Laboratory data

## Ba (W0 in W = W0 + alpha T, extrapolated to 0 K)
Experimental results
work function: 2.5 eV

## Lu
Experimental results
work function: 3.3 eV

## W (clean tip, average over faces)
Experimental results
work function: 4.5 eV

## MoS2 (monolayer, undoped)
Experimental results
work function: 5.1 eV

## Mo
Experimental results
work function: 4.2 eV

## Cd (P63/mmc, hcp)
Experimental results
work function: 4.1 eV

## ZnO (film, ALD film, surface not stated clean)
Experimental results
work function: 4.8 eV

## ZrO2 (apparent, from Richardson plot, 1400 to 1700 K)
Experimental results
work function: 4.1 eV

## Bi
Experimental results
work function: 4.2 eV

## Pt (approximate value)
Experimental results
work function: 5.5 eV

## Ce
Experimental results
work function: 3.1 eV

## Ta (Im-3m, bcc, thermal work function)
Experimental results
work function: 4.2 eV

## V (W0 in W = W0 + alpha T, extrapolated to 0 K)
Experimental results
work function: 4.1 eV

## W (mean value, thermionic emitter)
Experimental results
work function: 4.5 eV

## Au (clean surface)
Experimental results
work function: 5.2 eV

## Ir (Fm-3m, (110) face, fcc)
Experimental results
work function: 5.4 eV

## Ho (P63/mmc, A3 (hexagonal))
Experimental results
work function: 3.1 eV

## Cu ((100) face, experimental)
Experimental results
work function: 4.6 eV

## VC (film, deposited on tantalum, 17.5% combined C, 1603 to 1703 K)
Experimental results
work function: 3.9 eV

## Cr (typical literature value)
Experimental results
work function: 4.5 eV

## C (graphite, HOPG)
Experimental results
work function: 4.6 eV

## U (film, deposited on W(100))
Experimental results
work function: 3.7 eV

## Ta ((112) face)
Experimental results
work function: 4.4 eV

## Mg
Experimental results
work function: 3.7 eV

## Si ((111) face)
Experimental results
work function: 4.7 eV

## W ((001) face)
Experimental results
work function: 4.6 eV

## Mn (polycrystal, preferred literature value)
Experimental results
work function: 3.9 eV

## Ca24Al28O64 (crystalline C12A7 electride)
Experimental results
work function: 2.4 eV

## PrB6 (approximate)
Experimental results
work function: 3.1 eV

## Au ((110) face, fcc)
Experimental results
work function: 5.2 eV

## Th
Experimental results
work function: 3.3 eV

## W (average over crystal orientations)
Experimental results
work function: 4.5 eV